Measured properties

As measured, LiTaO3 (clamped (constant strain), along c, 298 K) is found to have a static permittivity of 46.2.